Li2TiO3 (298.15 K) | lab-measured | formation enthalpy -1670.7 kJ/mol